Measured properties

Experiment gives NiSi2 (film, film formed by metal-polysilicon reaction, 298 K) a resistivity of 50 μΩ cm.